Reported measurements

Q: What thermal conductivity has been measured for Cr2AlC (ceramic)?
A: 17.9 W/(m K).

Task: give the experimental result for W2C (298 K).
Answer: thermal conductivity 29 W/(m K)

Task: give the experimental result for Pd (273 to 373 K).
Answer: thermal conductivity 71.1 W/(m K)

Q: What thermal conductivity has been measured for TaC (face-centred cubic)?
A: 22 W/(m K).

Q: What thermal conductivity has been measured for Ni (99.99% pure, 273.2 K)?
A: 94 W/(m K).

Q: What thermal conductivity has been measured for Cd (polycrystal, 173 K)?
A: 97 W/(m K).

Q: What thermal conductivity has been measured for Se (γ, 298 K)?
A: 2.48 W/(m K).

Task: give the experimental result for Eu0.63Co1.5Fe2.5Sb12 (filled skutterudite, lattice part, 298 K).
Answer: thermal conductivity 1.1 W/(m K)

Task: give the experimental result for Zr (polycrystal, Kroll-process metal, 99.6% Zr+Hf).
Answer: thermal conductivity 21.1 W/(m K)

Task: give the experimental result for CaO (ceramic, rough value, 1273 K).
Answer: thermal conductivity 7.5 W/(m K)

Task: give the experimental result for W (573 K).
Answer: thermal conductivity 141 W/(m K)

Q: What thermal conductivity has been measured for Pd (Fm-3m, fcc, 273 to 373 K)?
A: 75.3 W/(m K).

Q: What thermal conductivity has been measured for Zr0.82Y0.18O1.91 (873 K)?
A: 2 W/(m K).

Task: give the experimental result for V (1100 K).
Answer: thermal conductivity 40.8 W/(m K)

Q: What thermal conductivity has been measured for Pb0.995Ga0.005Te (lattice part, electronic part subtracted, 298 K)?
A: 1.88 W/(m K).

Task: give the experimental result for BaB2O4 (β, along c).
Answer: thermal conductivity 1.6 W/(m K)

Q: What thermal conductivity has been measured for Si (473 K)?
A: 93 W/(m K).

Task: give the experimental result for Mg2SiO4 (Pnma, forsterite, 773 K).
Answer: thermal conductivity 3.1 W/(m K)

Task: give the experimental result for Cr (1033 K).
Answer: thermal conductivity 67.4 W/(m K)

Task: give the experimental result for Ag (99.9% pure, 83 K).
Answer: thermal conductivity 414 W/(m K)

Q: What thermal conductivity has been measured for Pb0.999In0.001Te (polycrystal, lattice part, n-type, spark plasma sintered, 300 K)?
A: 1.9 W/(m K).

Task: give the experimental result for Al2O3 (alumina, 373 K).
Answer: thermal conductivity 31 W/(m K)

Task: give the experimental result for TiN (typical value, 873.2 K).
Answer: thermal conductivity 27 W/(m K)

Task: give the experimental result for ZrN (cubic, 1273 K).
Answer: thermal conductivity 21.5 W/(m K)